Values from experiment

In the laboratory, CaCO3 (in liquid nitrogen, 77 K) shows a surface energy of 0.3 J/m².

According to lab measurements, MgO ((001) face, periclase, in vacuum, recalculated from original data, 98 K) has a surface energy of 1.6 J/m².

According to lab measurements, Ge ((111) face) has a surface energy of 1.1 J/m².

In the laboratory, KCl ((001) face, in air, 298 K) shows a surface energy of 0.11 J/m².